{"formula": "Bi2Te3 (density-of-states)", "source": "experimental", "electron mass [m_e]": 0.58}
{"formula": "AlSb (perpendicular to [100], corrected for nonparabolicity, transverse)", "source": "experimental", "electron mass [m_e]": 0.259}
{"formula": "PbS (Fm-3m, cubic, longitudinal)", "source": "experimental", "electron mass [m_e]": 0.105}
{"formula": "GaN (cubic)", "source": "experimental", "electron mass [m_e]": 0.15}